Laboratory data

[measured] Si (in high-purity p-type, drift, 300 K): electron mobility = 1350 cm²/(V s)
[measured] C (film, 1e+16 carriers per cm³, diamond, n-type, boron-doped epilayer deuterated then annealed at 520 C, Hall, 300 K): electron mobility = 430 cm²/(V s)
[measured] ZnO (P63mc, film, 8.4e+16 carriers per cm³, wurtzite, undoped n-type, polycrystalline MOCVD film, Hall): electron mobility = 6.3 cm²/(V s)
[measured] GaAs (ionized impurity concentration 1e16 cm-3, 400 K): electron mobility = 4800 cm²/(V s)
[measured] GaAs (77 K): electron mobility = 244000 cm²/(V s)
[measured] GaN (P63mc, 1e+16 carriers per cm³, 2H, n-type, donor doping 1e16 cm-3, 300 K): electron mobility = 900 cm²/(V s)
[measured] InN: electron mobility = 3300 cm²/(V s)
[measured] SnS2 (n-type, vapor transport, as grown, 298 K): electron mobility = 26 cm²/(V s)